Measured properties

Cu (at 500 nm) by measurement -> extinction coefficient 2.56